## Ni5SnB2O10 (Pnma, B(1) site, one of three distances, for B-O)
Lab-measured results
bond length: 1.4 Å